[experimental] Fe3C (2p3/2, fitted component in partly reduced iron oxide catalyst, for Fe): core-level binding energy = 707.9 eV
[experimental] CdS (film, cubic, 3d5/2, PEG-assisted nanocrystalline film, C 1s at 284.88 eV, for Cd): core-level binding energy = 403.75 eV
[experimental] NiO (1s, lower-energy of two listed peaks, C 1s at 284.6 eV, for O): core-level binding energy = 529.7 eV
[experimental] Na3PO4 (1s, for Na): core-level binding energy = 1071.1 eV
[experimental] Sm (4d, multiplet-split, for Sm): core-level binding energy = 129 eV
[experimental] Ni0.94Mo0.06 ((110) face, fcc, 3d5/2, for Mo): core-level binding energy = 227.5 eV
[experimental] HgCl2 (2p3/2, for Cl): core-level binding energy = 198.9 eV
[experimental] CaCO3 (Ca 2p3/2, charge-corrected, for Ca): core-level binding energy = 346.9 eV
[experimental] NaBF4 (1s, for Na): core-level binding energy = 1072.5 eV
[experimental] LiCl (Cl 2p, for Cl): core-level binding energy = 198.4 eV
[experimental] Si3N4 (powder, Si 2p, SiN4 component, powder calcined in air at 200 C, for Si): core-level binding energy = 101.25 eV
[experimental] AlN (film, N 1s, Al-N component, for N): core-level binding energy = 396.7 eV
[experimental] SiO2 (O 1s, for O): core-level binding energy = 533.4 eV
[experimental] Li2Mo0.90Co0.10O3 (R-3m, powder, α-NaFeO2 type, 2p3/2, Co2+, for Co): core-level binding energy = 780.3 eV
[experimental] Tb (5p3/2, for Tb): core-level binding energy = 22.6 eV
[experimental] Sm (N4,5, for Sm): core-level binding energy = 130 eV
[experimental] MgFe2O4 (Fd-3m, powder, spinel, Mg 1s, tetrahedral component, nanocrystalline powder, for Mg): core-level binding energy = 1306.3 eV
[experimental] TlI (4f7/2, for Tl): core-level binding energy = 120.1 eV
[experimental] BN (film, hexagonal, 1s, for N): core-level binding energy = 398.8 eV
[experimental] LaB6 (3d5/2, approximate, read from a figure, for La): core-level binding energy = 833 eV
[experimental] TiO2 (Ti 2p3/2, for Ti): core-level binding energy = 457.7 eV
[experimental] TaBr5 (4d5/2, for Ta): core-level binding energy = 231.4 eV
[experimental] Tb(OH)3 (4f, ionization energy from vacuum level, main peak, for Tb): core-level binding energy = 18.1 eV
[experimental] NiO (film, 2p3/2, Ni2+ component in nonstoichiometric NiOx film, for Ni): core-level binding energy = 853.6 eV